Reported measurements

composition	size of the valence band offset (measured) [eV]
In0.5Ga0.5P (with GaAs, GaAs's edge is higher)	0.29
ZnSe (film, (001) face, highest value, tuned by interface Ga/As ratio (1.0 to 2.8), with GaAs)	1.1
SiO2 (amorphous, film, (100) face, ultra-cleanly prepared oxide, unannealed, with Si)	4.5
SiO2 (amorphous, film, (001) face, face is that of the Si substrate, with Si, Si's edge is higher)	4.53
HfO2 (film, with Si)	3.1
CuInSe2 (chalcopyrite, with CdS)	0.8
SiO2 (amorphous, film, approximate, with Si, Si's edge is higher)	4.8
ZnS (with Cu2S, Cu2S's edge is higher)	1.4
Ge ((100) face, MBE-grown Ge on GaAs(100), with GaAs)	0.47
Al0.48In0.52As (with Ga0.47In0.53As, Ga0.47In0.53As's edge is higher, 300 K)	0.206
ZnSe (film, (001) face, MBE-grown ZnSe on GaAs, Zn-rich interface condition, with GaAs)	1.2
ZnO0.3S0.7 (film, with CuIn0.7Ga0.3Se2, CuIn0.7Ga0.3Se2's edge is higher)	1.7
GaSb (film, approximate, strained-layer superlattice, with AlSb, GaSb's edge is higher)	0.4
Ga2O3 (β, with CuI)	0.25
CdSe (with Ge, Ge's edge is higher)	1.33
InP (Si overlayer on f substrate, with Si, Si's edge is higher)	0.57
(Al0.5Ga0.5)2O3 (β, ALD Al2O3, type I, with Al2O3, (Al0.5Ga0.5)2O3's edge is higher)	0.33
Ge (polycrystal, polycrystalline Ge film on n-type and p-type Si, with Si)	0.4
Ga0.47In0.53As (with InP, Ga0.47In0.53As's edge is higher)	0.43
Si (with Si0.75Ge0.25, Si0.75Ge0.25's edge is higher)	0.13
Al2O3 (film, γ, γ-Al2O3 on β-Ga2O3, with Ga2O3, Ga2O3's edge is higher)	0.74
InSb ((110) face, amorphous Ge on InSb(110), with Ge)	0
InN (film, wurtzite, InN grown on GaN, strained, with GaN)	0.93
ZnSe ((110) face, ZnSe grown on GaAs (110) at 300 C, with GaAs)	0.96